Reported measurements

formula & method & diffusion prefactor D0 [cm²/s] \\
\hline
Co (lattice self-diffusion, for Co) & experiment & 0.83 \\
Fe (Im-3m, α, δ, for Cr, 1048 to 1148 K) & experiment & 2.5 \\